Laboratory data

Researchers measured Fe and found that its Curie temperature is 1042 K.
When GdFe6Co3Ti2 (CeMn6Ni5 type) is measured, the Curie temperature is 450 K.
When UBiTe (P4/nmm, ZrSiS type) is measured, the Curie temperature is 110 K.
When NdMn2Ge2 is measured, the Curie temperature is 336 K.
When Fe21Mo2C6 (Fm-3m, Cr23C6 type) is measured, the Curie temperature is 492 K.
When BaVSe3 is measured, the Curie temperature is 41 K.
When Pr2Fe17 is measured, the Curie temperature is 286 K.
When Ni56Mn19Ga25 (film, sputtered, partly amorphous, approximate composition) is measured, the Curie temperature is 332 K.